According to lab measurements, ZnSe has a Knoop hardness of 115 kgf/mm².

According to lab measurements, TiO2 has a Knoop hardness of 880 kgf/mm².

In the laboratory, CrB (30 g load) shows a Knoop hardness of 2140 kgf/mm².

According to lab measurements, Al2O3 (sapphire) has a Knoop hardness of 1370 kgf/mm².

According to lab measurements, TiB2 (100 g load) has a Knoop hardness of 2850 kgf/mm².

In the laboratory, Cu (polycrystal, electrodeposited, fluoborate bath, fibrous structure) shows a Knoop hardness of 56 kgf/mm².

In the laboratory, C (diamond) shows a Knoop hardness of 10000 kgf/mm².

In the laboratory, Al2O3 (R-3c, corundum, on face perpendicular to c axis) shows a Knoop hardness of 1800 kgf/mm².

According to lab measurements, Al2O3 (rhombohedral) has a Knoop hardness of 2400 kgf/mm².

According to lab measurements, LuB66 (polycrystal, 100 g load) has a Knoop hardness of 2460 kgf/mm².

In the laboratory, Mo2C (P63/mmc, hexagonal close-packed L'3, 100 g load) shows a Knoop hardness of 1540 kgf/mm².

In the laboratory, Cu (Fm-3m, (001) face, fcc, along [100]) shows a Knoop hardness of 47 kgf/mm².